Reported measurements

Researchers measured LiV2O4 (Fd-3m, spinel, 200 K) and found that its unit cell is a = 8.236 Å.